Measured properties

In the laboratory, Re (polycrystal) shows a work function of 4.85 eV.

According to lab measurements, ThO2 (apparent (Richardson) work function) has a work function of 2.57 eV.